Measured properties

## Si (approximate, AFM tip material)
Measured results
Young's modulus: 165 GPa

## B4C (whisker, along its length)
Measured results
Young's modulus: 483 GPa